Experiments find that Ti (polycrystal, β, first of two Arrhenius terms, for V, 1173 to 1818 K) has an activation energy of diffusion of 32.2 kcal/mol.
Experiments find that Rh0.9W0.1 (β, interdiffusion, for Rh, 1573 to 2073 K) has an activation energy of diffusion of 41.6 kcal/mol.